Fe (900 K) by measurement -> thermal conductivity 0.38 W/(cm K)